Laboratory data

Experiment gives Si (purest material available, drift, 300 K) an electron mobility of 1350 cm²/(V s).

Experiments find that Pb0.95Sn0.05Se (Fm-3m, 7.9e+19 carriers per cm³, rock-salt, n-type, Sb-doped, Hall, 298 K) has an electron mobility of 248 cm²/(V s).

Experiment gives HgTe (annealed in Hg atmosphere at 250 C, 77 K) an electron mobility of 77000 cm²/(V s).

Experiment gives GaAs (film, 7.5e+19 carriers per cm³, n-type, Ge-doped, amphoteric dopant) an electron mobility of 25 cm²/(V s).

Experiments find that In2O3 (film, 8e+18 carriers per cm³, body-centred cubic, undoped, n-type, sprayed polycrystalline film, Hall) has an electron mobility of 1.17 cm²/(V s).

Experiments find that ZnO has an electron mobility of 196 cm²/(V s).

Experiment gives TiO2 (P42/mnm, rutile, Nb-doped, along c, Hall, 300 K) an electron mobility of 1 cm²/(V s).

Experiment gives SnO2 (film, 2.7e+18 carriers per cm³, undoped, sputtered, Hall) an electron mobility of 3.64 cm²/(V s).

Experiment gives GaAs (7.7e+16 carriers per cm³, n-type, neutron-transmutation doped, compensated, annealed 830 C, Hall, 298 K) an electron mobility of 3960 cm²/(V s).

Experiments find that CdTe (F-43m, zincblende, approximate value, 300 K) has an electron mobility of 1000 cm²/(V s).

Experiments find that CdTe (F-43m, zinc blende, approximate) has an electron mobility of 1000 cm²/(V s).

Experiment gives InP (4.1e+07 carriers per cm³, Fe-doped semi-insulating, n-type, annealed at 650 C) an electron mobility of 2030 cm²/(V s).

Experiments find that CdTe (maximum reported, 298 K) has an electron mobility of 1000 cm²/(V s).

Experiment gives InP (6e+15 carriers per cm³, n-type, purer sample) an electron mobility of 5000 cm²/(V s).

Experiments find that MgO (rocksalt, Hall, 300 K) has an electron mobility of 10 cm²/(V s).

Experiments find that SiC (P63mc, 4H) has an electron mobility of 1180 cm²/(V s).

Experiments find that Ga2O3 (β, approximate, doped n-type conductive substrate) has an electron mobility of 40 cm²/(V s).

Experiments find that Ga0.47In0.53As (film, 2.8e+15 carriers per cm³, n-type, VPE-grown, 300 K) has an electron mobility of 9900 cm²/(V s).

Experiments find that InAs0.8P0.2 (n-type, doped, 295 K) has an electron mobility of 14000 cm²/(V s).

Experiment gives GaN (film, n-type, Mg-implanted 120 keV 1e14 cm-2, annealed 1250 C, residual implantation damage, in the basal plane, Hall) an electron mobility of 300 cm²/(V s).

Experiments find that Sn (Fd-3m, grey, diamond) has an electron mobility of 2940 cm²/(V s).

Experiments find that SiC (P63mc, 4H, n-type, N donors 6e16 cm-3, 298 K) has an electron mobility of 700 cm²/(V s).

Experiment gives CdGeAs2 (n-type, 1e16-1e18 cm-3) an electron mobility of 2500 cm²/(V s).

Experiment gives GaP0.8As0.2 (1.4e+18 carriers per cm³, Se doped, 300 K) an electron mobility of 90 cm²/(V s).